As measured, ZnO (acceptor, Li on Zn site, approximate value, for Li) is found to have a defect level above the valence band of 0.8 eV.

Ge (substitutional, donor +/0, apparent activation energy, for Cr) was studied experimentally, and its defect level above the valence band equals 0.015 eV.

SiC (acceptor, approximate, for B) was studied experimentally, and its defect level above the valence band equals 0.3 eV.

GaP (deep acceptor, Fe3+/Fe2+, photoionization threshold, approximate, for Fe, 300 K) was studied experimentally, and its defect level above the valence band equals 0.75 eV.